Experimental results

- CdTe (vacuum-cleaved surface, with Pt, 298 K): Schottky barrier for electrons (measured) 0.58 eV
- GaAs ((110) face, n-type, atomically clean surface, with Cu, 300 K): Schottky barrier for electrons (measured) 0.82 eV